Measurements on Al2(PO4)(OH)3(H2O) (at 589 nm, senegalite, middle principal value) yield a refractive index of 1.566. Measurements on Na3AlF6 (at 589 nm, least principal value) yield a refractive index of 1.3376. Measurements on Zn0.84Mg0.16SO4(H2O)4 (at 589 nm, boyleite, greatest principal value) yield a refractive index of 1.536. Measurements on PbUO2SiO4(H2O) (at 589 nm, kasolite, middle principal value) yield a refractive index of 1.9. Measurements on Al2O3 (at 5800 nm, sapphire, birefringent) yield a refractive index of 1.586. Measurements on CaBe(PO4)(OH) (P21/c, at 589 nm, hydroxyl-herderite, middle principal value) yield a refractive index of 1.632. Measurements on HgI2 (at 589 nm) yield a refractive index of 2.5. By experiment, one obtains for CaAl(PO4)(OH)2(H2O) (C2221, at 589 nm, foggite, least principal value) a refractive index of 1.61. By experiment, one obtains for Cu2AsO4OH (at 589 nm, greatest principal value) a refractive index of 1.85. By experiment, one obtains for GaAs (at 900 nm, approximate, at lasing wavelength) a refractive index of 3.6. Measurements on LiTaO3 (R3c, at 1200 nm, in the basal plane) yield a refractive index of 2.131. Measurements on CeOSO4(H2O) (at 589 nm, middle principal value) yield a refractive index of 1.89. Measurements on Be2(OH)(BO3) (Pbca, at 589 nm, hambergite, natural crystal, Sweden, middle principal value) yield a refractive index of 1.5908. Measurements on LiAlO2 (at 589 nm, middle principal value) yield a refractive index of 1.6223. Measurements on CoSO4(H2O)7 (P21/c, at 589 nm, bieberite, middle principal value) yield a refractive index of 1.483. By experiment, one obtains for SiO2 (amorphous, film, at 633 nm, ion-beam sputtered, as deposited, 608.4 nm thick) a refractive index of 1.48. By experiment, one obtains for Fe (at 410 nm, 298 K) a refractive index of 1.88. Measurements on Ba2NaNb5O15 (at 632.8 nm, least principal value) yield a refractive index of 2.2177. By experiment, one obtains for MgCO3 (magnesite, orientation-averaged, visible, relative to air) a refractive index of 1.65. Measurements on K6Ce4(SO4)9(H2O)8 (C2/c, at 488 nm, monoclinic, greatest principal value, 298 K) yield a refractive index of 1.573. By experiment, one obtains for CaMgSiO4 (at 589 nm, monticellite, greatest principal value) a refractive index of 1.652. By experiment, one obtains for KCa4B22O32(OH)10Cl(H2O)4 (P1, at 589 nm, volkovskite, middle principal value) a refractive index of 1.539. By experiment, one obtains for TaSi2 (P6222, at 619.9 nm, C40, along c) a refractive index of 3.165. Measurements on ZrSiO4 (at 589 nm, beccarite (zircon variety), biaxial variety of zircon, greatest principal value) yield a refractive index of 1.982.